Values from experiment

In the laboratory, Pt (near the melting point) shows a mean surface energy of 2.3 J/m².